Reported measurements

Sb2Se3 (indirect, 300 K) by measurement -> band gap 1.1 eV
AlP (F-43m, zincblende) by measurement -> band gap 2.4 eV
WSi2 (film, hexagonal, resistivity vs temperature) by measurement -> band gap 0.4 eV
GaAs (0 K) by measurement -> band gap 1.5 eV
Cd0.07Zn0.93O (film, epitaxial, pulsed laser deposited) by measurement -> band gap 3.0 eV
CdSiP2 (chalcopyrite, pseudodirect, lowest interband transition A, 77 K) by measurement -> band gap 2.1 eV
SiC (F-43m, 3C, indirect, exciton gap) by measurement -> band gap 2.4 eV
In0.51Ga0.49P by measurement -> band gap 1.9 eV